Laboratory data

SiO2 (P63/mmc, β-tridymite, 733 K) by measurement -> unit cell a = 5.052 Å, c = 8.269 Å
Pd17Se15 (Pm-3m, polycrystal, palladseite) by measurement -> unit cell a = 10.607 Å